Reported measurements

composition, source, pressure derivative of the bulk modulus
"Mg2SiO4 (polycrystal, β, adiabatic, linear fit to 12.5 GPa, 298 K)", measured, 4.2
KI (6-coordinate), measured, 5.4
"C70 (rhombohedral, extrapolated from above 0.2 GPa, 296 K)", measured, 14
"Ti0.716Al0.284 (P63/mmc, α2)", measured, 3.6
InSe, measured, 8.6
"Fe3C (ferromagnetic, third-order Birch-Murnaghan fit)", measured, 5.1
Cu (298 K), measured, 5.44
"Ge (Fd-3m, diamond)", measured, 4.5
Th, measured, 4.6
"Fe2SiO4 (fayalite (olivine), adiabatic modulus, isothermal derivative)", measured, 4.85
"Ni (Fm-3m, fcc, 298 K)", measured, 6.2
ZnO, measured, 4.5
"LaCO3F (P-62c, bastnäsite, third-order Birch-Murnaghan fit, 298 K)", measured, 5.58
"Al2O3 (R-3c, corundum (α), ruby, 0.05 mol% Cr3+, to 9 GPa, 300 K)", measured, 4.3
"AlN (P63mc, wurtzite)", measured, 6.3
NaCl, measured, 5.2
NaCl (adiabatic modulus), measured, 5.38
Fe3C (300 K), measured, 5.9
"SrF2 (Fm-3m, fluorite, isothermal modulus, 295 K)", measured, 4.79
"LiF (Fm-3m, rocksalt, adiabatic)", measured, 5.14
"In (isothermal, 298 K)", measured, 5.095
Ag, measured, 6.78
Hf3N4, measured, 5.3
CsI (Vinet fit), measured, 5.45